Fe0.980Si0.020 | measured | Curie temperature 740 °C
(MnO)30(ZnO)20(Fe2O3)50 (polycrystal) | measured | Curie temperature 128.5 °C
Fe3O4 (spinel) | measured | Curie temperature 575 °C
Fe3C (cementite) | measured | Curie temperature 186 °C
NiFe1.25Al0.75O4 | measured | Curie temperature 294 °C
Fe2C (hexagonal) | measured | Curie temperature 380 °C
Fe (α) | measured | Curie temperature 768 °C
Mg0.85Mn0.45Fe1.7O4 (Fd-3m, ceramic, spinel) | measured | Curie temperature 275 °C
Fe3O4 (spinel) | measured | Curie temperature 588 °C
LiFe5O8 (spinel) | measured | Curie temperature 640 °C
Ni0.805Fe0.159Mo0.016Cr0.020 (Mo-Cr-Permalloy, converted from wt.%) | measured | Curie temperature 411 °C
Ba2Mg2Fe12O22 (Y-type) | measured | Curie temperature 280 °C
Co0.2Zn0.8Fe2O4 | measured | Curie temperature 25 °C
Fe78Si9B13 (amorphous, melt-spun ribbon) | measured | Curie temperature 415 °C
NiFeInO4 (slowly cooled from 1400 C) | measured | Curie temperature 40 °C
Bi0.5La0.1Sr0.4MnO3 (ceramic, tetragonal perovskite-type) | measured | Curie temperature 65 °C